Measured properties

composition, source, second-harmonic coefficient [pm/V]
"LiB3O5 (at 1000 nm, d33)", experimental, 0.05